What is the band gap of ThOs3B2? It has none, as it is a metal. What is the band gap of PtTh? It has none, as it is a metal.